Reported measurements

[experimental] CeB6 (298 to 773 K): linear thermal expansion coefficient = 6.31 10⁻⁶/K
[experimental] Y (along a, 1000 K): linear thermal expansion coefficient = 9.4 10⁻⁶/K
[experimental] C (graphite, 500 K): linear thermal expansion coefficient = 7.5 10⁻⁶/K
[experimental] CaF2 (listed for H--doped CaF2, 100 K): linear thermal expansion coefficient = 7.7 10⁻⁶/K
[experimental] Rh (at STP): linear thermal expansion coefficient = 8 10⁻⁶/K
[experimental] Cu (150 K): linear thermal expansion coefficient = 13.65 10⁻⁶/K
[experimental] CaO (273 to 1973 K): linear thermal expansion coefficient = 13.8 10⁻⁶/K
[experimental] Si3N4 (α, mean over 25-1000, printed as K but probably C): linear thermal expansion coefficient = 2.9 10⁻⁶/K
[experimental] Mg2SiO4 (Pnma, forsterite, 373 to 1273 K): linear thermal expansion coefficient = 12 10⁻⁶/K
[experimental] Sn (273 to 373 K): linear thermal expansion coefficient = 22.2 10⁻⁶/K
[experimental] Pu (beta, average, 1945 value): linear thermal expansion coefficient = 35 10⁻⁶/K
[experimental] La0.9Sr0.1CrO3: linear thermal expansion coefficient = 10.7 10⁻⁶/K